Experiment gives Fe (at 563.5 nm) a refractive index of 2.74.

Experiment gives SnS2 (at 589 nm, least principal value) a refractive index of 2.16.

Experiment gives CdS (at 630 nm, 6mm, in the basal plane) a refractive index of 2.46.

Experiments find that Gd2(MoO4)3 (at 632.8 nm, orthorhombic, least principal value) has a refractive index of 1.8385.

Experiment gives NH4NiPO4(H2O)6 (at 589 nm, least principal value) a refractive index of 1.522.

Experiments find that PbTe (mean over infrared transmission region) has a refractive index of 5.5.

Experiment gives Al2SiO5 (sillimanite, average) a refractive index of 1.65.

Experiments find that Rb2SeO4 (at 656 nm, orthorhombic, least principal value) has a refractive index of 1.5487.

Experiment gives NaAlSiO4 (at 589 nm, biaxial form, middle principal value) a refractive index of 1.514.

Experiment gives SiO2 (at 588.997 nm, quartz, absolute index (relative to vacuum), along c, 578 K) a refractive index of 1.5515.

Experiment gives B (polycrystal, at 671 nm, thin section, 96-98% B, 1-3% carbon) a refractive index of 2.5.

Experiment gives Ca3Al2SiO8 (at 589 nm, greatest principal value) a refractive index of 1.685.